Ge₃₀P₁₆Te₈ ($E_g$ = 0.62 eV) is a semiconductor.

Cadmium diphosphide is characterized by a band gap of about 2.02 eV.